Reported measurements

Measurements on Th yield a Vickers hardness of 46 kgf/mm².
By experiment, one obtains for CaCO3 (R-3c, (001) face, calcite) a Vickers hardness of 174 kgf/mm².
By experiment, one obtains for VC (cubic, 50 kg load) a Vickers hardness of 2900 kgf/mm².
Measurements on TaC (cubic, 50 kg load) yield a Vickers hardness of 1800 kgf/mm².
Measurements on Mg (polycrystal, hot extruded at 350 C, microhardness) yield a Vickers hardness of 41 kgf/mm².
Measurements on NiS (millerite, natural mineral, mean of reported values) yield a Vickers hardness of 281 kgf/mm².
By experiment, one obtains for SiC (ceramic) a Vickers hardness of 2100 kgf/mm².
By experiment, one obtains for Gd a Vickers hardness of 52 kgf/mm².
Measurements on Au (soft condition) yield a Vickers hardness of 25 kgf/mm².
By experiment, one obtains for Si3N4 (ceramic, 298 K) a Vickers hardness of 1750 kgf/mm².
By experiment, one obtains for Si3N4 (ceramic, commercial hot-pressed ceramic) a Vickers hardness of 1550 kgf/mm².
By experiment, one obtains for MgAl2O4 (ceramic, spinel, approximate) a Vickers hardness of 1600 kgf/mm².
Measurements on V (calciothermic, impure: 0.08 wt% O, 0.04 wt% N, 0.05 wt% C) yield a Vickers hardness of 150 kgf/mm².
Measurements on PuSi (Pnma, FeB type) yield a Vickers hardness of 500 kgf/mm².
Measurements on Al2O3 (R-3c, ceramic, α, conventionally sintered bulk, 298 K) yield a Vickers hardness of 1900 kgf/mm².
Measurements on Ti (very pure) yield a Vickers hardness of 60 kgf/mm².
By experiment, one obtains for Si3N4 (ceramic, sintered tool ceramic) a Vickers hardness of 1850 kgf/mm².
By experiment, one obtains for FeAsS (P21/c, (001) face, arsenopyrite, 100 g load) a Vickers hardness of 1081 kgf/mm².
By experiment, one obtains for Pr (hexagonal) a Vickers hardness of 43 kgf/mm².
By experiment, one obtains for WC (microhardness, 50 g load) a Vickers hardness of 2400 kgf/mm².
By experiment, one obtains for Gd3Sc2Ga3O12 (Ia-3d, (111) face, garnet, Nd, Cr-doped) a Vickers hardness of 1250 kgf/mm².
Measurements on AlCoCrCu0.5FeNi (polycrystal, bcc, as-cast) yield a Vickers hardness of 458 kgf/mm².
By experiment, one obtains for W2B5 a Vickers hardness of 2663 kgf/mm².
Measurements on Mo0.9669Ir0.0331 (411 K) yield a Vickers hardness of 379 kgf/mm².